Consider LiGaSiS₄, which has a band gap of 4.11 eV. E_g(LiCl) = 9.4 eV.